By experiment, one obtains for TiO2 (P42/mnm, rutile, stated as direct gap) an optical gap of 3.0 eV.